Laboratory data

Experiments find that Ca2Fe2Si5O14(OH) (P-1, babingtonite) has a density of 3.36 g/cm³.
Experiment gives Ga2O3 (β) a density of 5.94 g/cm³.
Experiments find that Nd2S3 has a density of 5.49 g/cm³.
Experiment gives B4C (ceramic, rhombohedral, hot pressed, zero porosity) a density of 2.51 g/cm³.
Experiment gives Mn9(SiO4)4(OH)2 (jerrygibbsite, natural, about 13% of Mn replaced by Zn, Mg, Ca, Fe) a density of 4 g/cm³.
Experiment gives BaAl12O19 (hexagonal) a density of 3.69 g/cm³.
Experiment gives Cu2O (cuprite) a density of 5.99 g/cm³.
Experiment gives K2S (cubic, 287 K) a density of 1.805 g/cm³.
Experiment gives KSc(SO4)2 (monoclinic, KFe(SO4)2 type) a density of 2.58 g/cm³.
Experiment gives Li3As (P63/mmc, Na3As type) a density of 2.45 g/cm³.
Experiments find that Ba2SiS4 (orthorhombic) has a density of 3.88 g/cm³.
Experiments find that NpN has a density of 14.2 g/cm³.
Experiment gives La3Nb0.5Ga5.3Al0.2O14 (langasite type, 298 K) a density of 5.9 g/cm³.
Experiment gives CdYb4Se7 (C2/m, monoclinic) a density of 7.25 g/cm³.
Experiment gives Sb2S3 (stibnite, printed as specific gravity) a density of 4.5 g/cm³.
Experiment gives Na (85 K) a density of 1.0066 g/cm³.